Laboratory data

[measured] TiO2 (I41/amd, anatase): refractive index = 2.49
[measured] Pb3Mn(AsO3)2(AsO2(OH)) (Pc, at 589 nm, trigonite, least principal value): refractive index = 2.07